Reported measurements

| formula | unit cell, experimental |
|---|---|
| AgZn3 (P63/mmc, A3) | a = 2.823 Å, c = 4.441 Å |
| AcH2 (Fm-3m, CaF2 type, composition AcH2+x, x not established) | a = 5.67 Å |
| S (γ-S8, monoclinic, 300 K) | a = 8.455 Å, b = 13.052 Å, c = 9.267 Å |
| SrNH (Fm-3m, NaCl type, structure type probable) | a = 5.45 Å |
| PrO2 (cubic) | a = 5.401 Å |
| Cr2N (hexagonal) | a = 2.74 Å, c = 4.45 Å |
| LiFe5O8 (P4332, α, inverse spinel, heated in argon at 850 C) | a = 8.33 Å |
| YbFeMgO4 (R-3m, (1,1)-type) | c = 25.16 Å |